Reported measurements

Ca3Co4O9 (ceramic, sintered pellet, p-type, 873 K) | experimental | thermal conductivity 1 W/(m K)